Values from experiment

By experiment, one obtains for Sr0.07K0.45Bi0.47TiO3 (ceramic, 298 K) a piezoelectric coefficient d33 of 110 pC/N.